{"formula": "FeP (Pnma)", "source": "experimental", "Curie-Weiss temperature [K]": -50}
{"formula": "Fe0.996S (NiAs type)", "source": "experimental", "Curie-Weiss temperature [K]": -1160}
{"formula": "Ag0.8707Mn0.1293 (approximate high-temperature Curie-Weiss fit, 643 to 953 K)", "source": "experimental", "Curie-Weiss temperature [K]": 37}
{"formula": "Ce0.99Co4Sb9.65Ge2.51 (polycrystal, filled skutterudite, modified Curie-Weiss fit, 2-295 K)", "source": "experimental", "Curie-Weiss temperature [K]": 0.27}
{"formula": "GdRu2Si2", "source": "experimental", "Curie-Weiss temperature [K]": 39}
{"formula": "KMnCrF6 (tetragonal)", "source": "experimental", "Curie-Weiss temperature [K]": -20.6}
{"formula": "Co(NO3)2(H2O)6", "source": "experimental", "Curie-Weiss temperature [K]": 8}
{"formula": "FePS3", "source": "experimental", "Curie-Weiss temperature [K]": 104}